Laboratory data

| composition | core-level binding energy [eV], experimental |
|---|---|
| NaI (4s, for I) | 188.7 |
| WO3 (4f7/2, C 1s = 285.0 eV reference, for W) | 36 |
| C60 (film, fullerene, C 1s, neat film on gold, for C) | 284.7 |
| SmF3 (3d5/2, for Sm) | 1086.6 |
| BaTiO3 (powder, perovskite, 2p3/2, calcined in air at 700 C, for Ti, 298 K) | 457.8 |
| CeO2 (3d5/2, peak listed as main, other multiplet peaks at 881.8 and 898.0 eV, for Ce) | 888.1 |
| Ni2O3 (Ni 2p3/2, for Ni) | 855.6 |
| Al2Si4O10(OH)2 (pyrophyllite, 2p, for Si) | 102.88 |
| As20Sb20S60 (amorphous, film, 3d, as-prepared, C 1s at 284.6 eV, for As) | 43.01 |
| CeO2 (Fm-3m, fluorite, 3d5/2, v component, for Ce) | 882.5 |
| In2Se3 (In photoelectron line, for In) | 444.6 |
| LaCoO3 (La 3d5/2, for La) | 833.1 |
| Gd (5p3/2, for Gd) | 20 |
| LiNbO3 (V3+ dopant in V-doped LiNbO3, for V) | 515.1 |
| Al2SiO5 (sillimanite, 2p, for Si) | 102.64 |
| NaI (3d3/2, relative to conduction band bottom, for I) | 631.9 |
| BiOCl (4f7/2, for Bi) | 160.1 |
| Ag (3d5/2, Mg K-alpha source, for Ag) | 368.27 |
| Hf(Si0.5As0.5)As (ZrSiS type, 2p3/2, for Si) | 98.9 |
| Te (4d, for Te) | 40.5 |
| W (4p3/2, for W) | 426 |
| Ga2O3 (3d, for Ga) | 20.5 |
| LiNi0.79Co0.1Mn0.1Cr0.01O2 (2p3/2, fitted Ni3+ component, C 1s = 284.6 eV, for Ni) | 856 |
| ZrO2 (Zr 3d3/2, for Zr) | 184.4 |
| AuAl2 (4f5/2, for Au) | 88.6 |
| Si (2p, for Si) | 99.6 |
| TeBr4 (3d5/2, for Te) | 576.7 |
| Os (N5, for Os) | 273 |
| Bi2MoO6 (4f7/2, for Bi) | 159 |
| PbTiO3 (2p3/2, for Ti) | 458 |
| Li2Si2O5 (amorphous, Li 1s, higher-energy of two components, glass, for Li) | 55.7 |
| Dy (5s, multiplet split, for Dy) | 49.9 |